Reported measurements

[experimental] SiO2 (amorphous, film, for Na): diffusion prefactor D0 = 5 cm²/s
[experimental] Si (for Au, 973 to 1573 K): diffusion prefactor D0 = 0.00024 cm²/s
[experimental] Fe0.9938Mo0.0062 (for Fe, 973 to 1163 K): diffusion prefactor D0 = 110000 cm²/s
[experimental] Fe (α, Fe + 0.07% Si, for O, 973 to 1123 K): diffusion prefactor D0 = 0.4 cm²/s
[experimental] Ti (polycrystal, β, low-energy term of two-exponential fit, for V, 1173 to 1813 K): diffusion prefactor D0 = 0.001 cm²/s
[experimental] Ti0.926Co0.074 (for Ti): diffusion prefactor D0 = 0.025 cm²/s
[experimental] Fe0.85Mn0.15 (γ, chemical interdiffusion coefficient, for Mn, 1283 to 1523 K): diffusion prefactor D0 = 3.37 cm²/s
[experimental] UO2 (polycrystal, for Np, 1473 to 1773 K): diffusion prefactor D0 = 2.9 cm²/s
[experimental] KI (for K, 703 to 963 K): diffusion prefactor D0 = 1e-05 cm²/s
[experimental] Nb (Im-3m, bcc, for C): diffusion prefactor D0 = 0.01 cm²/s
[experimental] Ni (for H, 670 to 1270 K): diffusion prefactor D0 = 0.00704 cm²/s
[experimental] Si (Fd-3m, diamond cubic, for Si): diffusion prefactor D0 = 20 cm²/s